Reported measurements

composition & method & density [g/cm³] \\
\hline
Zr(OH)4 (amorphous, powder) & experiment & 3.25 \\
Al2(PO4)(OH)3 (augelite) & experiment & 2.68 \\
NaBH4 (Fm-3m, face-centred cubic) & experiment & 1.08 \\
HIO3 (293 K) & experiment & 4.63 \\
Ge (cubic) & experiment & 5.36 \\
Tb3Ga5O12 (Ia-3d, garnet) & experiment & 7.13 \\
CsI (Na-doped, specific gravity) & experiment & 4.51 \\
K2NaAlF6 (Fm-3m, elpasolite, measured specific gravity) & experiment & 2.99 \\